Measured properties

Task: give the experimental result for NH4H2PO4.
Answer: piezoelectric coefficient d36 52 pC/N